composition	defect level above the valence band (measured) [eV]
InP (converted from level 1.2 eV below conduction band, for Co)	0.21
GaN (P63mc, wurtzite, acceptor, 0/- ionization level, for Mg)	0.16
Si (interstitial Mn, double donor, +/++ transition, for Mn)	0.24
GaAs (F-43m, zincblende, acceptor, for Be)	0.03